Laboratory data

## GaSb (cubic)
Experimental results
zone-centre TO phonon: 6.92 THz

## Si (highest optical mode at zone centre, degenerate with LO)
Experimental results
zone-centre TO phonon: 15.53 THz

## Si (Fd-3m, diamond, TO and LO degenerate at zone centre, 296 K)
Experimental results
zone-centre TO phonon: 15.53 THz

## Sn (Fd-3m, α (gray tin), TO and LO degenerate at zone centre, 90 K)
Experimental results
zone-centre TO phonon: 6 THz

## Si (Fd-3m, diamond)
Experimental results
zone-centre TO phonon: 15.68 THz

## Si (Fd-3m, diamond, degenerate LTO mode at zone centre, 296 K)
Experimental results
zone-centre TO phonon: 15.53 THz

## NaCl (film, transmission minimum of 0.17 um film)
Experimental results
zone-centre TO phonon: 4.9 THz

## InP (infrared oscillator resonance, heavily doped)
Experimental results
zone-centre TO phonon: 9.09 THz